Experimental results

| formula | effective paramagnetic moment [μB], measured |
|---|---|
| CrSO4(H2O)6 (high spin, for Cr, 300 K) | 4.8 |
| KMnF4 (powder, for Mn) | 4.9 |
| CrOF2 (for Cr) | 1.1 |
| UBe13 (Fm-3c, polycrystal, NaZn13 type, Curie-Weiss fit above 200 K, for U, 200 to 300 K) | 3 |
| CsNiCl3 (Curie-Weiss, for Ni) | 3.4 |
| GdCu2 (orthorhombic, for Gd) | 8.4 |
| UGaCo (polycrystal, per formula unit, modified Curie-Weiss fit, for U) | 1.6 |
| GdCu2Si2 (I4/mmm, ThCr2Si2 type, for Gd, 150 to 300 K) | 7.9 |
| Rh2MnPb (Fm-3m, L2_1, per formula unit, one Mn, for Mn) | 4.5 |
| NaCa2Mn2V3O12 (Ia-3d, garnet, Curie-Weiss fit, 55 to 150 K, for Mn) | 5.9 |
| ReO2 (no Weiss temperature given, for Re, 293 K) | 0.49 |
| TbPtSn (Fe2P type, for Tb) | 10 |
| GdNi2Si2 (for Gd) | 8 |
| SnCo2O4 (Fd-3m, polycrystal, inverse spinel, for Co) | 5 |
| Fe0.796Al0.204 (for Fe, 1350 to 1500 K) | 3.4 |
| Ti5O9 (per Ti atom, Curie-Weiss fit with temperature-independent term, above the transition up to 500 K, for Ti) | 0.24 |
| CeS1.46 (I-43d, Th3P4 type, for Ce, 60 to 300 K) | 2.5 |
| K2WBr6 (for W, 298 K) | 1.5 |
| HoS (for Ho) | 10 |
| CdCoF5 (CaCrF5 type, for Co) | 3.8 |
| Fe (derived from Fe-V alloys, for Fe) | 3.2 |
| NH4CrF3 (for Cr, 330 K) | 4.9 |
| LaSrFe0.8Ni0.2O4 (powder, K2NiF4 type, average over Fe and Ni, fit above 300 K) | 5.9 |
| DyRhSn (Fe2P type, for Dy) | 11 |
| HoAl2 (for Ho) | 11 |
| Cs3CoCl5 (for Co, 300 K) | 4.7 |
| Li2NiF4 (for Ni) | 3.2 |
| Gd2(SO4)3 (for Gd) | 7.9 |
| Co(NH4)2(SO4)2(H2O)6 (Tutton salt, for Co, along principal axis 3, 296 K) | 4.9 |
| RbMnF4 (powder, for Mn) | 5 |
| Cs2Cr(SO4)2 (for Cr, 90 K) | 4.2 |
| NH4FeF4 (powder, Curie-Weiss fit above 400 K, for Fe) | 6 |